Measurements on (NH4)5Mo2Cl9(H2O) (Mo 3d5/2, for Mo) yield a core-level binding energy of 229.3 eV. By experiment, one obtains for Li2S (film, 2p, component of mixed surface layer on Li, LiAsF6 electrolyte, for S) a core-level binding energy of 160.2 eV.